Reported measurements

Fe0.9985W0.0015 (minor C, Si, Mn, 0.27% Ni impurities, elastic, 298 K) by measurement -> Debye temperature 475 K
RbBr (from elastic constants, elastic) by measurement -> Debye temperature 129 K
FeSi2 by measurement -> Debye temperature 587 K
Al62Cu25.5Fe12.5 (icosahedral quasicrystal, Mackay-type, calorimetric) by measurement -> Debye temperature 425 K
Nb (mostly from low-temperature calorimetry) by measurement -> Debye temperature 275 K
Sr (Fm-3m, fcc) by measurement -> Debye temperature 129 K
SiC (F-43m, 3C) by measurement -> Debye temperature 1093 K
TiO2 (P42/mnm, rutile, calorimetric, 298 K) by measurement -> Debye temperature 740 K
RbF (Fm-3m, rocksalt, low-temperature limit, calorimetric) by measurement -> Debye temperature 221 K
Pb (bulk value, not surface) by measurement -> Debye temperature 90 K
V0.99Fe0.01O2 (from Cp at 50-100 K using Debye function tables, calorimetric, 50 to 100 K) by measurement -> Debye temperature 720 K
KBr (Fm-3m, NaCl structure, low-temperature limit, calorimetric, 0 K) by measurement -> Debye temperature 174.3 K